Measured properties

compound & method & Néel temperature [K] \\
\hline
MnTe2 & experiment & 83.84 \\
LaMn3Mn4O12 (A-site ordered perovskite, B-site Mn sublattice) & experiment & 78 \\
Lu2CoMnO6 (polycrystal, E*-type up-up-down-down order) & experiment & 43 \\
TbCrO3 (N2, lower transition) & experiment & 4 \\
ErFeO3 (ordering of Er sublattice, not Fe) & experiment & 4.05 \\
Pr (polycrystal, polycrystalline sample; single crystal shows no order at 4.2 K) & experiment & 25 \\
GdAlO3 & experiment & 3.89 \\
Ho (P63/mmc, hcp, approximate, onset of helical order) & experiment & 132 \\
UAs (Fm-3m, NaCl type) & experiment & 128 \\
FeGe2 (I4/mcm, C16 (CuAl2 type)) & experiment & 286 \\
MnBr2(H2O)4 & experiment & 2.12 \\
BaNi2(PO4)2 & experiment & 24.5 \\
NdFeO3 & experiment & 687 \\
KNiF3 (perovskite) & experiment & 245 \\
CoO (approximate value) & experiment & 300 \\
U(Co0.5Cu0.5)2Ge2 (I4/mmm, ThCr2Si2 type) & experiment & 100 \\